Values from experiment

By experiment, one obtains for Y3Fe2.66Ga2.34O12 (garnet, 300 K) an elastic constant C44 of 83.6 GPa.
By experiment, one obtains for C (Fd-3m, diamond, 298 K) an elastic constant C44 of 578 GPa.
Measurements on CdTe (293 K) yield an elastic constant C44 of 20.44 GPa.
By experiment, one obtains for Fe0.92O (wustite, 298 K) an elastic constant C44 of 44.7 GPa.
By experiment, one obtains for NaI (Fm-3m, rocksalt) an elastic constant C44 of 7.36 GPa.
By experiment, one obtains for TeO2 (tetragonal, 298 K) an elastic constant C44 of 26.5 GPa.
By experiment, one obtains for Hg5In2Te8 (77 K) an elastic constant C44 of 20.8 GPa.
Measurements on Al (cubic) yield an elastic constant C44 of 28.21 GPa.
Measurements on SiO2 (quartz) yield an elastic constant C44 of 57.86 GPa.
By experiment, one obtains for Pb0.988(Ti0.48Zr0.52)0.976Nb0.024O3 (ceramic, poled ceramic, constant field) an elastic constant C44 of 21.1 GPa.
By experiment, one obtains for NH4H2PO4 (tetragonal) an elastic constant C44 of 8.7 GPa.
Measurements on CaF2 (Fm-3m, fluorspar, 298 K) yield an elastic constant C44 of 36.1 GPa.
Measurements on Hg3Ga2Te6 (77 K) yield an elastic constant C44 of 21.4 GPa.
By experiment, one obtains for (ZrO2)0.8(Y2O3)0.2 (cubic) an elastic constant C44 of 68 GPa.
By experiment, one obtains for Ag an elastic constant C44 of 46.13 GPa.
By experiment, one obtains for Al2O3 (R-3c, sapphire) an elastic constant C44 of 147.2 GPa.
By experiment, one obtains for SiO2 (α-quartz, cultured quartz, constant electric field, 296 K) an elastic constant C44 of 58.223 GPa.
By experiment, one obtains for Cu an elastic constant C44 of 82 GPa.
By experiment, one obtains for ZnTe (F-43m, cubic ZnS structure) an elastic constant C44 of 31.2 GPa.
By experiment, one obtains for CoSO4(H2O)7 (monoclinic, 298 K) an elastic constant C44 of 6 GPa.
Measurements on Fe (bcc) yield an elastic constant C44 of 111 GPa.
By experiment, one obtains for RbI (Fm-3m, rock salt) an elastic constant C44 of 2.81 GPa.
By experiment, one obtains for CsCl an elastic constant C44 of 8.07 GPa.
Measurements on Al0.88Mg0.12 (quenched solid solution, before ageing, 293 K) yield an elastic constant C44 of 29.15 GPa.
By experiment, one obtains for Cu (500 K) an elastic constant C44 of 70.4 GPa.
Measurements on Pb (296 K) yield an elastic constant C44 of 14.98 GPa.
Measurements on C (graphite, 293 K) yield an elastic constant C44 of 4.5 GPa.
Measurements on LiNbO3 (R3c) yield an elastic constant C44 of 60 GPa.
Measurements on EuTe (Fm-3m, 77.6 K) yield an elastic constant C44 of 16.3 GPa.
Measurements on Pb0.8513Tl0.1487 (296 K) yield an elastic constant C44 of 14.12 GPa.
Measurements on TiO2 (P42/mnm, rutile, 293 K) yield an elastic constant C44 of 125 GPa.
By experiment, one obtains for Te an elastic constant C44 of 32.7 GPa.